Experimental results

## Mg (P63/mmc, hcp, for Mg, along c, 741 to 908 K)
Experimental results
activation energy of diffusion: 1.39 eV

## Al (for Ge, 674 to 926 K)
Experimental results
activation energy of diffusion: 1.26 eV

## Si (intrinsic diffusion, for Sb)
Experimental results
activation energy of diffusion: 3.88 eV

## Ag (Fm-3m, fcc, first term of two-exponential fit, for Ag, 550 to 1228 K)
Experimental results
activation energy of diffusion: 1.77 eV

## GaAs (film, thermal diffusion without carrier injection, heavily Be-doped p+ layer, for Be, 673 to 773 K)
Experimental results
activation energy of diffusion: 1.8 eV

## PbSe (1e+18 carriers per cm³, for Zn)
Experimental results
activation energy of diffusion: 2.1 eV

## Fe (dilute, for P, 1184 to 1665 K)
Experimental results
activation energy of diffusion: 2.3692 eV

## SiO2 (amorphous, film, thermal oxide, Cu ion drift under 4 MV/cm field, for Cu)
Experimental results
activation energy of diffusion: 1.2 eV

## InSb (for Ag)
Experimental results
activation energy of diffusion: 0.25 eV

## Ge (interstitial solute, for Cu)
Experimental results
activation energy of diffusion: 0.33 eV

## SiO2 (amorphous, for Cu, 523 to 573 K)
Experimental results
activation energy of diffusion: 0.93 eV

## Ne (solid, for Ne, 20 K)
Experimental results
activation energy of diffusion: 0.0411 eV

## CaFe2O4 (for Ca)
Experimental results
activation energy of diffusion: 3.7 eV

## SiC (slow diffusion branch, from vapor phase, for Be)
Experimental results
activation energy of diffusion: 5.2 eV

## ZnS (P63mc, wurtzite, for Zn, 1303 to 1348 K)
Experimental results
activation energy of diffusion: 6.51 eV

## Si0.5Ge0.5 (unstrained, for Ge)
Experimental results
activation energy of diffusion: 3.23 eV

## Cu3Au (for Au)
Experimental results
activation energy of diffusion: 1.66 eV

## Si (positive vacancy component, for Ga)
Experimental results
activation energy of diffusion: 3.92 eV

## PbS (interstitial Cu+, for Cu, 373 to 673 K)
Experimental results
activation energy of diffusion: 0.3092 eV

## Zr (β, 0-41 at.% H, for H, 1033 to 1283 K)
Experimental results
activation energy of diffusion: 0.36 eV

## Ta (bcc, self-diffusion, for Ta)
Experimental results
activation energy of diffusion: 4.1 eV

## Si (interstitial diffusion, intrinsic Si, for Ti, 873 to 1423 K)
Experimental results
activation energy of diffusion: 2.05 eV

## Si (for Al)
Experimental results
activation energy of diffusion: 3.2 eV

## LaNi5H6.5 (for H, 330 to 375 K)
Experimental results
activation energy of diffusion: 0.42 eV

## CdTe (undoped, for Cd)
Experimental results
activation energy of diffusion: 2.07 eV

## Cu (fcc, for T, 720 to 1200 K)
Experimental results
activation energy of diffusion: 0.378 eV

## TiO2 (P42/mnm, rutile, in air, for Ti, along a)
Experimental results
activation energy of diffusion: 2.1032 eV

## Ge (interstitial mechanism, for He)
Experimental results
activation energy of diffusion: 0.7 eV

## Si (for K, 1103 to 1373 K)
Experimental results
activation energy of diffusion: 0.88 eV

## Si (intrinsic, neutral plus positive vacancy terms, for In)
Experimental results
activation energy of diffusion: 4.19 eV

## Ar (film, solid, for Ar)
Experimental results
activation energy of diffusion: 0.171 eV

## SiO2 (amorphous, fused silica, diffusion of oxygen gas, for O2)
Experimental results
activation energy of diffusion: 1.17 eV